When MnWO4 (P2/c, huebnerite, magnetically induced, on cooling into AF2 spin-spiral phase) is measured, the ferroelectric Curie temperature is 12.7 K.

Researchers measured KTa0.65Nb0.35O3 (approximate) and found that its ferroelectric Curie temperature is 283 K.

Researchers measured KIO3 and found that its ferroelectric Curie temperature is 485 K.

Researchers measured Ba2.02Li0.96Nb5O15 (tungsten bronze) and found that its ferroelectric Curie temperature is 899 K.

Researchers measured RbH2AsO4 and found that its ferroelectric Curie temperature is 110.3 K.

When NH4IO3 (improper ferroelectric, approximate) is measured, the ferroelectric Curie temperature is 368 K.

When KNbO3 (approximate) is measured, the ferroelectric Curie temperature is 710 K.

When (NH4)2BeF4 is measured, the ferroelectric Curie temperature is 178 K.

When Ba0.99Mn0.01TiO3 (ceramic, tetragonal perovskite) is measured, the ferroelectric Curie temperature is 387 K.

When Co3B7O13Cl (boracite, cubic -43m to orthorhombic mm2 transition) is measured, the ferroelectric Curie temperature is 623 K.

Researchers measured KNO3 (upper transition of ferroelectric phase) and found that its ferroelectric Curie temperature is 397 K.

When YMnO3 (P63cm, hexagonal P6_3cm) is measured, the ferroelectric Curie temperature is 1258 K.